Experimental results

By experiment, one obtains for Na (approximate value) a cohesive energy of 1.1 eV per atom. Measurements on P (298 K) yield a cohesive energy of 3.42 eV per atom. Measurements on NaCl (Fm-3m, rock-salt) yield a cohesive energy of 3.3 eV per atom. Measurements on Ta (heat of sublimation) yield a cohesive energy of 8.02 eV per atom. By experiment, one obtains for Rh (0 K) a cohesive energy of 5.75 eV per atom. By experiment, one obtains for KBr a cohesive energy of 3.05 eV per atom. By experiment, one obtains for Ne (solid, sublimation energy at 0 K, 0 K) a cohesive energy of 0.0194 eV per atom. By experiment, one obtains for MgAl2O4 a cohesive energy of 6.101 eV per atom. Measurements on Cs (0 K) yield a cohesive energy of 0.81 eV per atom. Measurements on Cr (Im-3m, bcc, sublimation enthalpy at 298 K, 298 K) yield a cohesive energy of 4.04 eV per atom. By experiment, one obtains for Cr (tabulated as surface binding energy, taken equal to cohesive energy) a cohesive energy of 4.1 eV per atom. Measurements on Mg (sublimation energy) yield a cohesive energy of 1.53 eV per atom. Measurements on B (rhombohedral) yield a cohesive energy of 5.81 eV per atom. By experiment, one obtains for Ar (solid) a cohesive energy of 0.078 eV per atom. Measurements on Mo (bcc) yield a cohesive energy of 6.82 eV per atom. By experiment, one obtains for Ru (standard sublimation enthalpy) a cohesive energy of 6.73 eV per atom.